{"formula": "Si (neutral-vacancy term, intrinsic, for P)", "source": "lab-measured", "diffusion prefactor D0 [cm²/s]": 3.85}
{"formula": "Zn (for Ag, in the basal plane)", "source": "lab-measured", "diffusion prefactor D0 [cm²/s]": 0.45}
{"formula": "Zn (for Cu)", "source": "lab-measured", "diffusion prefactor D0 [cm²/s]": 2}
{"formula": "KCl (single-vacancy contribution, for Cl, 833 to 1033 K)", "source": "lab-measured", "diffusion prefactor D0 [cm²/s]": 36}
{"formula": "Fe (α, interdiffusion, 0.6-4.6 at.% As, for As, 1223 to 1653 K)", "source": "lab-measured", "diffusion prefactor D0 [cm²/s]": 4.3}
{"formula": "SiO2 (amorphous, for He, 357 to 573 K)", "source": "lab-measured", "diffusion prefactor D0 [cm²/s]": 0.000304}
{"formula": "SiC (fast mechanism, for Be)", "source": "lab-measured", "diffusion prefactor D0 [cm²/s]": 0.3}
{"formula": "AgBr (polycrystal, pure, pressed tablets, for Br, 523 to 623 K)", "source": "lab-measured", "diffusion prefactor D0 [cm²/s]": 0.5}
{"formula": "SiO2 (amorphous, molecular oxygen diffusing, for O2)", "source": "lab-measured", "diffusion prefactor D0 [cm²/s]": 0.00027}
{"formula": "ZnO (in zinc vapor, for Zn, 1073 to 1463 K)", "source": "lab-measured", "diffusion prefactor D0 [cm²/s]": 170}
{"formula": "Si (amorphous, initial diffusion before trapping, t to 0 limit, for K)", "source": "lab-measured", "diffusion prefactor D0 [cm²/s]": 3e-06}
{"formula": "SiC (P63mc, 6H, for Al, 1973 to 2273 K)", "source": "lab-measured", "diffusion prefactor D0 [cm²/s]": 1.8}